Measured properties

According to lab measurements, Tb (1000 K) has a Seebeck coefficient of 0.6 μV/K.

According to lab measurements, Ti (orientation average, 200 K) has a Seebeck coefficient of 2 μV/K.

In the laboratory, Mg shows a Seebeck coefficient of -1.2 μV/K.

In the laboratory, Os (orientation average, 150 K) shows a Seebeck coefficient of -3.8 μV/K.

In the laboratory, Bi2Se1.5Te1.5 (1.2e+19 carriers per cm³, n-type, zone-melted bulk, 298 K) shows a Seebeck coefficient of -193 μV/K.

In the laboratory, Mn0.05Ti0.95O (metallic composition, 298 K) shows a Seebeck coefficient of -6.8 μV/K.

In the laboratory, Fe (1000 K) shows a Seebeck coefficient of 0.4 μV/K.

In the laboratory, Re (older Pb reference scale, 150 K) shows a Seebeck coefficient of -2.2 μV/K.

According to lab measurements, Sr8Ga16Ge30 (8.5e+20 carriers per cm³, clathrate, 100 K) has a Seebeck coefficient of -20 μV/K.

In the laboratory, Cr (1000 K) shows a Seebeck coefficient of 18 μV/K.